Values from experiment

- Fe8N (α''): magnetic order (measured) ferromagnetic
- FeTe (tetragonal): magnetic order (measured) antiferromagnetic
- Rh1.2Ni0.8MnSn (Fm-3m, L2_1 Heusler): magnetic order (measured) ferromagnetic
- MnWO4 (P2/c, wolframite, frustrated AF1 phase): magnetic order (measured) antiferromagnetic